Task: give the experimental result for SrRuO3 (distorted perovskite).
Answer: magnetic order ferromagnetic

Task: give the experimental result for Sr0.73CuO2 (long-range 3D order below 10 K).
Answer: magnetic order antiferromagnetic

Task: give the experimental result for La2CoMnO6 (double perovskite).
Answer: magnetic order ferromagnetic

Q: What magnetic order has been measured for Ga0.963Mn0.037As (film, as-grown, p-type, not deuterated, 20 K)?
A: ferromagnetic.

Q: What magnetic order has been measured for CoF3?
A: antiferromagnetic.

Task: give the experimental result for CoCO3 (R-3c, with weak net moment).
Answer: magnetic order antiferromagnetic

Q: What magnetic order has been measured for Ni0.75Zn0.25Fe2O4 (spinel)?
A: ferrimagnetic.

Q: What magnetic order has been measured for EuS (Heisenberg)?
A: ferromagnetic.

Q: What magnetic order has been measured for TmMnO3 (hexagonal)?
A: antiferromagnetic.

Task: give the experimental result for Co2MnSi (Fm-3m, L21).
Answer: magnetic order ferromagnetic

Task: give the experimental result for Fe2O3 (R-3c, hematite (α), weak ferromagnetism superposed above -15 C).
Answer: magnetic order antiferromagnetic

Q: What magnetic order has been measured for UPd2In (Fm-3m, MnCu2Al type)?
A: antiferromagnetic.

Task: give the experimental result for Fe3(PO4)2(H2O)8 (C2/m).
Answer: magnetic order antiferromagnetic

Task: give the experimental result for FeO (wüstite, nonstoichiometric Fe1-xO).
Answer: magnetic order antiferromagnetic

Task: give the experimental result for CoCl2(H2O)2 (C2/m, metamagnet).
Answer: magnetic order antiferromagnetic

Q: What magnetic order has been measured for NiCl2 (CdCl2 type)?
A: antiferromagnetic.